CeRuSiH is a metal ($E_g$ = 0 eV). What is the gap of CeRuSi? It has none, as it is a metal. The gap of Ru2Sc is 0 eV, as it is metallic. Nb0.6Ru0.4 has no gap: it is a metal.